Reported measurements

compound	activation energy of diffusion (experimental) [kcal/mol]
CoGa (polycrystal, for Co)	70.59
Pb (for Zn, 453 to 573 K)	11.42
Ti0.17U0.83 (γ, intrinsic diffusion, 16.5-18 at% Ti, for U, 1223 to 1348 K)	38.5
ThO2 (powder, Kr-85, reactor-irradiated powder, for Kr, 873 to 1473 K)	32.3
U (polycrystal, beta, for Co, 965 to 1036 K)	27.45
UO2.06 (approximate value, approximate composition, for O)	30
Fe (polycrystal, α, paramagnetic, for Fe)	60.5
Fe (bcc, for Co)	54
Li (polycrystal, for Cd, 353 to 447 K)	16.05
Pu (polycrystal, ε, for Pu, 765 to 886 K)	16
Au0.726Ag0.274 (198Au tracer, for Au, 990 to 1265 K)	40.7
Pb (for Pb)	28
Xe (solid, self-diffusion, for Xe)	7.4
Fe0.9538Si0.0462 (14C tracer, for C, 773 to 1073 K)	27.2
Sc2O3 (chemical diffusion, oxidation of substoichiometric oxide in air, for O)	38.3
Cu0.533Zn0.467 (polycrystal, β, ordered, local fit to curved Arrhenius plot near 300 C, for Zn, 573 K)	32
Fe (bcc, for C)	20.1
Fe (for Cu, 1073 to 1473 K)	61
Fe0.396Ni0.604 (γ, 0-0.1 wt% C, for C, 1123 to 1373 K)	34.67
Zn (polycrystal, for Zn, 533 to 673 K)	23.8
Au0.525Cd0.475 (for Au, 623 to 873 K)	28.1
TaC (for C, 2373 to 2923 K)	89.6
Pu (δ, chemical diffusion, 2.5-6.5 at% Ga, for Ga, 673 to 807 K)	33
Ti (polycrystal, β, for C, 1423 to 1923 K)	19.8